Laboratory data

formula	refractive index (experimental)
CaMgSi2O6 (at 589 nm, diopside, middle principal value)	1.6745